Measured properties

Experiment gives MgO (ceramic, 93.3% dense, 298 to 1073 K) a linear thermal expansion coefficient of 14 10⁻⁶/K.

Experiments find that Cd (100 K) has a linear thermal expansion coefficient of 27.1 10⁻⁶/K.

Experiment gives Cr2N (approximate, 294 to 477 K) a linear thermal expansion coefficient of 5.9 10⁻⁶/K.

Experiment gives LiB3O5 (along x) a linear thermal expansion coefficient of 108 10⁻⁶/K.

Experiment gives MnO (above Néel point) a linear thermal expansion coefficient of 11 10⁻⁶/K.

Experiments find that Pu (γ) has a linear thermal expansion coefficient of 35 10⁻⁶/K.

Experiment gives NbC (Fm-3m, B1 (rock salt)) a linear thermal expansion coefficient of 6.65 10⁻⁶/K.

Experiment gives ZrO2 (P42/nmc, tetragonal, along c) a linear thermal expansion coefficient of 16.8 10⁻⁶/K.